Measured properties

composition & method & bulk modulus [GPa] \\
\hline
Mg2SiO4 (Fd-3m, ringwoodite, isothermal) & experiment & 182 \\